composition & method & bulk modulus [GPa] \\
\hline
Al2SiO5 (P-1, kyanite, 300 K) & experiment & 184 \\
Tm2O3 (Ia-3, polycrystal, Mn2O3 type, adiabatic, 96% dense, 293 K) & experiment & 130 \\
CaO (crystalline, 298 K) & experiment & 114 \\
AgI (Fm-3m, B1, high-pressure phase, extrapolated to zero pressure, Birch-Murnaghan fit with K0' assumed 5.4, 298 K) & experiment & 26 \\
Cd (Reuss value from measured single-crystal elastic constants, 298 K) & experiment & 44 \\
CoO (polycrystal, cubic, polycrystal average from single-crystal data, 293 K) & experiment & 185 \\
SrO (Fm-3m, halite) & experiment & 91 \\
Dy & experiment & 43 \\